Laboratory data

[experimental] Pb6Cr(CrO4)2(SO4)(OH)7FCl (evanichite, trigonal): unit cell = c = 9.62 Å
[experimental] Nd(OH)2Cl (1s monoclinic): unit cell = a = 6.213 Å